Values from experiment

## K3C60 (300 K)
Measured results
unit cell: a = 14.24 Å

## SrH2 (orthorhombic)
Measured results
unit cell: a = 6.38 Å, b = 7.36 Å, c = 3.88 Å

## Ag0.88Ce3GeS7 (hexagonal, along c)
Measured results
unit cell: c = 5.84 Å

## EuO (Fm-3m, film, rock-salt, 50 nm film on SrO-buffered SrTiO3, along surface normal, 298 K)
Measured results
unit cell: a = 5.16 Å